According to lab measurements, CrNb3S6 has a Curie temperature of 115 K. In the laboratory, Au4Mn0.4Cr0.6 (approximate) shows a Curie temperature of 180 K.